Experimental results

According to lab measurements, SiO2 (amorphous, fused silica, 70 K) has a Poisson's ratio of 0.16.
In the laboratory, Ca5(PO4)3(OH) (ceramic, hydroxyapatite, spark plasma sintered, 298 K) shows a Poisson's ratio of 0.28.
According to lab measurements, Tc (hcp) has a Poisson's ratio of 0.31.
According to lab measurements, MgGa2O4 (spinel, derived from measured elastic stiffnesses, along [100], 298 K) has a Poisson's ratio of 0.346.
In the laboratory, AlN (ceramic, hot-pressed) shows a Poisson's ratio of 0.25.
According to lab measurements, Al6Si2O13 (mullite, fully dense, 298 K) has a Poisson's ratio of 0.24.
In the laboratory, NaCl (halite, isotropic polycrystal average) shows a Poisson's ratio of 0.25.
In the laboratory, TiC (face centered cubic) shows a Poisson's ratio of 0.19.